U3Cu3Sn4 has a gap of 0 eV. It is a metal. Cu5Zn8 is a metal (Eg = 0 eV).